ZnIn2Te4 (unpolarized reflection, 300 K) was studied experimentally, and its smallest direct gap equals 1.87 eV.
AlAs (at Gamma, 300 K) was studied experimentally, and its smallest direct gap equals 3.1 eV.
As measured, GaP (300 K) is found to have a smallest direct gap of 2.9 eV.
FeSi2 (Cmce, film, β, epitaxial film on Si(111), optical absorption) was studied experimentally, and its smallest direct gap equals 0.86 eV.
As measured, ZnSiAs2 (I-42d, A transition, electroreflectance, 300 K) is found to have a smallest direct gap of 2.13 eV.
AlAs (at zone centre, 298 K) was studied experimentally, and its smallest direct gap equals 3.02 eV.
As measured, AlAs (300 K) is found to have a smallest direct gap of 3.0 eV.
As measured, WO3 (direct optical gap, photoelectrochemical) is found to have a smallest direct gap of 3.5 eV.